Values from experiment

formula, source, linear thermal expansion coefficient [10⁻⁶/K]
Be (275 to 311 K), measured, 10.66
"Mo (bcc, 273 to 373 K)", measured, 5
"Cu (cubic, 298 K)", measured, 16
"ZnO (P63mc, wurtzite, in the basal plane, 293 K)", measured, 4.65
"YbB6 (true coefficient, from linear fit in T over 273-973 K, 973 K)", measured, 8.12
"CaF2 (Fm-3m, fluorite, 298 K)", measured, 18.2
"PbTe (Fm-3m, rock salt, 300 K)", measured, 20.4
"C (diamond, CVD diamond)", measured, 1.5